Experimental results

## Sb2O3 (at about 2 MHz)
Experimental results
static permittivity: 12.8

## Ba3ZnNb2O9 (ceramic, microwave, sintered with copper borate aid at 900 C)
Experimental results
static permittivity: 36

## PrTiNbO6 (Pnma, ceramic, orthorhombic, at microwave frequencies)
Experimental results
static permittivity: 53

## Bi(Co0.45Ti0.45Fe0.10)O3 (ceramic, at 1 MHz, orthorhombic, sintered pellet, 298 K)
Experimental results
static permittivity: 379.5

## (Ta2O5)0.92(TiO2)0.08 (298 K)
Experimental results
static permittivity: 126

## CaCO3 (aragonite, at about 100 MHz, along b)
Experimental results
static permittivity: 7.7

## K4Fe(CN)6(H2O)3 (small alternating voltage, along b, 218.5 K)
Experimental results
static permittivity: 6

## BeO (ceramic, microwave radome material)
Experimental results
static permittivity: 6.62

## LiF (10^2-10^10 Hz, 353 K)
Experimental results
static permittivity: 9.1

## BN (ceramic, hexagonal, hot-pressed, field perpendicular to pressing direction, at 10 GHz)
Experimental results
static permittivity: 4.8

## ZnS (mechanically clamped (constant strain), along a)
Experimental results
static permittivity: 8.32

## SnSe (orthorhombic)
Experimental results
static permittivity: 45

## KH2PO4 (clamped and unclamped, along c)
Experimental results
static permittivity: 21

## CaTiO3 (perovskite, 298 K)
Experimental results
static permittivity: 168

## MgCO3 (magnesite, natural mineral)
Experimental results
static permittivity: 6.99

## Ta2O5 (approximate, capacitor dielectric)
Experimental results
static permittivity: 28

## KBr (at 100 Hz to 10 GHz, 298 K)
Experimental results
static permittivity: 4.9

## NaCl (Fm-3m, halite)
Experimental results
static permittivity: 5.9

## Ba3.75Nd9.5Ti18O54 (ceramic, at microwave frequencies)
Experimental results
static permittivity: 79

## KH2PO4 (small alternating voltage, along c, 298 K)
Experimental results
static permittivity: 21

## LiTaO3 (constant stress (unclamped), along c)
Experimental results
static permittivity: 44

## (NH4)2SO4 (at 100 kHz, along b, 123 K)
Experimental results
static permittivity: 8

## Al2O3 (ceramic, 99% alumina)
Experimental results
static permittivity: 9.9

## CaF2 (film, epitaxial on Si)
Experimental results
static permittivity: 6.8